Measured properties

Al2O3 (ceramic, cutting-tool ceramic) was studied experimentally, and its shear modulus equals 150 GPa. As measured, Ca3Al2(SiO4)3 (Ia-3d, grossular garnet, isotropic average, 300 K) is found to have a shear modulus of 106.9 GPa. Be (polycrystal, averaged literature data, extrapolated to 0 K with empirical linear temperature law, 0 K) was studied experimentally, and its shear modulus equals 156.91 GPa. Ti3GeC2 (P63/mmc) was studied experimentally, and its shear modulus equals 142 GPa. As measured, CaCO3 (calcite, isotropic polycrystalline average) is found to have a shear modulus of 30.6 GPa. Al2O3 (R-3c, α-Al2O3, adiabatic, Hill average of single-crystal constants, 300 K) was studied experimentally, and its shear modulus equals 164.5 GPa. Ni (Fm-3m, fcc) was studied experimentally, and its shear modulus equals 75 GPa. As measured, Ni (99.7% purity, 673 K) is found to have a shear modulus of 70.61 GPa.